According to lab measurements, Nb3Pt (Pm-3n, A15) has a superconducting temperature of 11 K.
According to lab measurements, Nb0.6Ru0.4 has a superconducting temperature of 1.2 K.
According to lab measurements, B4Rh4Sm (CeCo4B4 type (tP18)) has a superconducting temperature of 2.7 K.
In the laboratory, HgBa2Ca2Cu3O8 (Hg-1223, highest reported, nominal oxygen content) shows a superconducting temperature of 135 K.
According to lab measurements, Be (amorphous, film, extrapolated to infinite thickness; amorphous nature disputed) has a superconducting temperature of 9.9 K.
According to lab measurements, KFe2As2 has a superconducting temperature of 2.8 K.
In the laboratory, TlCaBa2Cu2O7 (nominal oxygen content, optimum Tc) shows a superconducting temperature of 103 K.
According to lab measurements, RhBi has a superconducting temperature of 2.1 K.
In the laboratory, La1.8Sr0.2CuO4 (powder) shows a superconducting temperature of 34 K.
According to lab measurements, Nb3Sn (Pm-3n, film, A15, ordered film, 0.45 um, residual resistivity 23 uohm cm) has a superconducting temperature of 17 K.
According to lab measurements, La1.86Sr0.14CuO4 (approximate, weak-field limit (0.4 mT)) has a superconducting temperature of 34 K.
According to lab measurements, V15Nb25Hf21Zr24Ti15 (Im-3m, bcc, arc-melted, nominal composition) has a superconducting temperature of 5.3 K.
According to lab measurements, Nb (bulk) has a superconducting temperature of 9.2 K.
According to lab measurements, Al (zero-disorder value) has a superconducting temperature of 1.2 K.
In the laboratory, Be (film) shows a superconducting temperature of 8.6 K.
In the laboratory, Bi (amorphous, film, vapour-quenched onto liquid-He-cooled substrate) shows a superconducting temperature of 6 K.
In the laboratory, Hg (solid, mean isotopic mass 203.4) shows a superconducting temperature of 4.1 K.
According to lab measurements, Gd1.2Mo6S8 (R-3, Chevrel phase) has a superconducting temperature of 1.4 K.
According to lab measurements, Nb (cold worked, resistance ratio 68) has a superconducting temperature of 9.7 K.
In the laboratory, Ca10(Ir4As8)(Fe2As2)5 shows a superconducting temperature of 16 K.
According to lab measurements, Nb3Al (fused, annealed 1 hour at 900 C) has a superconducting temperature of 18 K.
According to lab measurements, Mo (bcc) has a superconducting temperature of 1 K.
In the laboratory, Pb3Th (Pm-3m, AuCu3 type) shows a superconducting temperature of 5.5 K.
In the laboratory, Nb0.3Ti0.7 (bcc) shows a superconducting temperature of 7.2 K.